Measured properties

| compound | band gap [eV], experimental |
|---|---|
| Rh2S3 (thermal gap) | 0.8 |
| InAs (F-43m, zincblende, direct, 77 K) | 0.4 |
| CdS (298 K) | 2.5 |
| InP (2e+19 carriers per cm³, p-type) | 1.4 |
| ZnO (approximate value, 298 K) | 3.2 |
| Cs2AgTlBr6 (double perovskite, direct, parity-forbidden transition) | 0.9 |
| HfO2 (amorphous, film, O-rich film, Hf:O 1:2.33 by RBS, XPS O 1s energy loss) | 5.7 |
| AgCl (cubic) | 3.0 |
| ZnTe (bulk) | 2.3 |
| AgSbS2 (miargyrite) | 1.7 |
| GaN (approximate) | 3.4 |
| InSb (F-43m, zincblende, 77 K) | 0.2 |
| Hg5In2Te8 (zincblende with superlattice, 298 K) | 0.7 |
| PbSe (Fm-3m, NaCl type, direct, low temperature) | 0.2 |
| KYbSiS4 (monoclinic) | 2.3 |
| Cu2ZnSnSe4 (I-4, kesterite) | 1.1 |
| Sn0.7In0.3S (nominal composition, 15 at% In, 298 K) | 1.0 |
| CdSe | 1.9 |
| GaP (F-43m, zincblende, indirect) | 2.2 |
| SrTiO3 (perovskite, indirect, 0 K) | 3.2 |
| Bi0.8In0.2TaO4 (solid-state-reacted photocatalyst, approximate) | 2.7 |
| C (diamond, 298 K) | 5.2 |
| Fe2O3 (maghemite (γ)) | 2.0 |
| ZnSe (E0 gap, from fit to two-LO-phonon resonance, agrees with luminescence, resonance Raman scattering, 105 K) | 2.8 |